Laboratory data

Zr (1800 K) by measurement -> thermal conductivity 30 W/(m K)
NbSi2 (293 K) by measurement -> thermal conductivity 16.6 W/(m K)
Bi2Se3 (total, n-type, conductivity 1950 S/cm) by measurement -> thermal conductivity 2.7 W/(m K)
Al2O3 (ceramic, 1673 K) by measurement -> thermal conductivity 5.44 W/(m K)
Cu4GeSnSe6 (B3) by measurement -> thermal conductivity 3.56 W/(m K)
MgO (1523 K) by measurement -> thermal conductivity 5.44 W/(m K)
ThO2 (373 K) by measurement -> thermal conductivity 9.2 W/(m K)
Nb3Sn (80 K) by measurement -> thermal conductivity 2.4 W/(m K)
Al (interpolated between 273.2 and 373.2 K, 300 K) by measurement -> thermal conductivity 238 W/(m K)
K (273 K) by measurement -> thermal conductivity 98 W/(m K)
CuCl (F-43m, sphalerite) by measurement -> thermal conductivity 0.84 W/(m K)
Pt (Fm-3m, fcc, 293 K) by measurement -> thermal conductivity 68.9 W/(m K)
Au by measurement -> thermal conductivity 311.5 W/(m K)
Al (873 K) by measurement -> thermal conductivity 210 W/(m K)
Cu (bulk copper reference) by measurement -> thermal conductivity 394 W/(m K)
Al (194 K) by measurement -> thermal conductivity 238 W/(m K)
Bi (in the basal plane, 298 K) by measurement -> thermal conductivity 9 W/(m K)
FeSi2 (Cmce, polycrystal, β, Al-doped, p-type, 298 K) by measurement -> thermal conductivity 6 W/(m K)
Al2O3 (ceramic, α, 973 K) by measurement -> thermal conductivity 8 W/(m K)
Al2O3 (sapphire, 4.2 K) by measurement -> thermal conductivity 280 W/(m K)
TiO2 (ceramic, sintered, 0% porosity, 400 K) by measurement -> thermal conductivity 8 W/(m K)
Cd0.96Zn0.04Te by measurement -> thermal conductivity 5.5 W/(m K)
Al (99.8% purity) by measurement -> thermal conductivity 220 W/(m K)
Cu0.66Zn0.34 (brass, 65% Cu-35% Zn, 273 K) by measurement -> thermal conductivity 120 W/(m K)
H2 (solid, para-hydrogen, at the triple point, 13.8 K) by measurement -> thermal conductivity 0.44 W/(m K)
Tl (373 K) by measurement -> thermal conductivity 41.868 W/(m K)
Li (polycrystal, 273.2 K) by measurement -> thermal conductivity 86 W/(m K)
KAlSi3O8 (microcline, 298 K) by measurement -> thermal conductivity 2.47 W/(m K)
ThO2 (1273 K) by measurement -> thermal conductivity 2.93 W/(m K)
Ti (99.0% pure, 298 K) by measurement -> thermal conductivity 18 W/(m K)
CaMg(CO3)2 (dolomite, 298 K) by measurement -> thermal conductivity 5.52 W/(m K)
LaCrO3 (300 K) by measurement -> thermal conductivity 4.28 W/(m K)